Values from experiment

[experimental] CuPb(TeO3)2(H2O) (choloalite): density = 6.4 g/cm³